formula, source, elastic constant C12 [GPa]
"Sc (P63/mmc, hcp, 300 K)", lab-measured, 39.7
"Fe (cubic, adiabatic, 298 K)", lab-measured, 135
Nb (bcc), lab-measured, 135
HgSe (298 K), lab-measured, 43.1
Sr (298 K), lab-measured, 9.9
NaCl (295 K), lab-measured, 12.9
"Li (adiabatic, 298 K)", lab-measured, 11.4
"Ta (Im-3m, bcc, 300 K)", lab-measured, 161.1